Values from experiment

formula, source, diffusion coefficient [cm²/s]
"Al (for Zr, 618 K)", measured, 3.4e-18